Laboratory data

Experiment gives BiFeO3 (Bi 4f7/2, lightly Gd-doped sample, for Bi) a core-level binding energy of 158.5 eV.
Experiment gives C3N4 (powder, graphitic (g-C3N4), N 1s, tertiary nitrogen N-(C)3, for N) a core-level binding energy of 400 eV.